Measured properties

composition & method & reflectance [%] \\
\hline
FeS2 (Pa-3, pyrite) & experiment & 54 \\
Ni (at 600 nm, polished, near-normal incidence) & experiment & 64.5 \\
GaP (at 568.7 nm) & experiment & 30 \\
Ag (film, at 600 nm, freshly evaporated mirror coating) & experiment & 98.1 \\
MoS2 (at 700 nm, molybdenite, R2, higher of two polarisations) & experiment & 44.2 \\
As (white light (3050 K source), relative to pyrite 54.5%, mean over orientations, 298 K) & experiment & 49.5 \\
TiO2 (P42/mnm, rutile, visible light, wavelength not stated; natural mineral, along c) & experiment & 23 \\
Au (at 600 nm, polished, near-normal incidence) & experiment & 87 \\
Si (at 206.6 nm, derived from ellipsometric dielectric constants) & experiment & 67.7 \\
Au (film, at 800 nm) & experiment & 98 \\
Ni (film, at 400 nm) & experiment & 48 \\
Ta (at 700 nm) & experiment & 56 \\
Zn (P63/mmc, at 1130 nm, hcp) & experiment & 70 \\
Cu5FeS4 (bornite, ore microscopy, visible light) & experiment & 21.9 \\
Zn (at 10000 nm, polished surface) & experiment & 98 \\
NiS (at 589.3 nm) & experiment & 54 \\
Ag (visible light) & experiment & 94 \\
MnWO4 (P2/c, at 470 nm, hübnerite, higher of two polarisations) & experiment & 17.9 \\
MgFe2O4 (at 589 nm) & experiment & 16 \\
Au (at 10600 nm, 298 K) & experiment & 98 \\
Ag5SbSe3.56S0.44 (P212121, at 640 nm, selenostephanite, R1 of anisotropic section) & experiment & 31 \\
Au ((110) face, at 2480 nm, electropolished) & experiment & 99.4 \\
NH4Cl (at 52000 nm, solid, residual-ray band) & experiment & 79.5 \\
Pd (film, at 600 nm, evaporated on glass, 293 K) & experiment & 67 \\